composition	refractive index (lab-measured)
CaSO4 (anhydrite)	1.6
(ZrO2)0.8714(Yb2O3)0.1286	2.1
SnO2 (film, sprayed film, nearly constant region short of the near-infrared plasma edge)	2
(NH4)H2PO4 (along c)	1.5
CdSe (visible light, region of no absorption)	2.7
Mg(UO2)2(AsO4)2(H2O)8 (P4/n, at 589 nm, meta-novacekite, in the basal plane)	1.6
TlHSO4 (at 589 nm, α, greatest principal value)	1.7
CuSO4(H2O)5 (at 589 nm, chalcanthite)	1.5
CsI (approximate)	1.7
SiO (amorphous, at 165.3 nm)	1.6
PbMoO4 (at 589 nm, wulfenite, greatest principal value)	2.4
Ba(BO2)2 (R-3c, at 589.3 nm, α, along c)	1.6